Measured properties

## Yb3C60 (Pa-3, sc)
Measured results
unit cell: a = 13.954 Å

## SmFe3.3Al8.7 (I4/mmm, ThMn12 type)
Measured results
unit cell: a = 8.81 Å, c = 5.05 Å

## Cr2MgO4 (spinel)
Measured results
unit cell: a = 8.322 Å

## YbNiB4 (YCrB4 type, 298 K)
Measured results
unit cell: c = 3.412 Å

## Nb0.5V0.5 (arc-melted, annealed)
Measured results
unit cell: a = 3.185 Å

## AlAs (F-43m, zincblende, 298 K)
Measured results
unit cell: a = 5.62 Å

## YSb (Fm-3m, NaCl type)
Measured results
unit cell: a = 6.165 Å

## NpF6 (orthorhombic)
Measured results
unit cell: a = 9.909 Å, b = 8.997 Å, c = 5.202 Å

## Mg38.5Al61.5 (R3m, β')
Measured results
unit cell: a = 19.968 Å, c = 48.911 Å

## Bi2Sr1.5Ca1.5Cu2O8.22 (orthorhombic)
Measured results
unit cell: a = 5.396 Å

## Sn (I41/amd, βSn, in Ni-P-Sn multiphase sample, may dissolve Ni)
Measured results
unit cell: a = 5.831 Å, c = 3.182 Å

## KNbO3 (orthorhombic, 298 K)
Measured results
unit cell: a = 5.69 Å, b = 3.969 Å, c = 5.726 Å

## SmS2 (cubic)
Measured results
unit cell: a = 7.9 Å

## ZnTe (F-43m, zincblende, 300 K)
Measured results
unit cell: a = 6.13 Å

## Pt12Si5 (P4/n, α, high-temperature, Pt12Si5 type)
Measured results
unit cell: a = 13.404 Å, c = 5.451 Å

## Fe2Ge (P63/mmc, NiAs type, composition may deviate from nominal)
Measured results
unit cell: a = 4.03 Å, c = 5.02 Å

## PrB4 (tetragonal MB4 type, 298 K)
Measured results
unit cell: a = 7.241 Å, c = 4.119 Å

## Tl0.8Bi0.2Sr2CuO5 (P4/mmm, ceramic, tetragonal, quenched from 850 C, oxygen content 5±δ)
Measured results
unit cell: a = 3.729 Å, c = 9.043 Å

## TbOCl (P4/nmm, PbFCl type)
Measured results
unit cell: a = 3.921 Å

## (NH4)3VF6 (J2_1 or related)
Measured results
unit cell: a = 9.06 Å

## CaHPO4 (monetite)
Measured results
unit cell: a = 6.91 Å, b = 6.627 Å, c = 6.998 Å

## Li2FeSiO4 (Pmnb)
Measured results
unit cell: a = 6.28 Å, b = 10.66 Å, c = 5.04 Å

## Li2SO4 (monoclinic)
Measured results
unit cell: a = 8.24 Å, b = 4.95 Å, c = 8.44 Å

## V63Re12Si25 (Pm-3n, Cr3Si type, solid solution saturated at 800 C)
Measured results
unit cell: a = 4.734 Å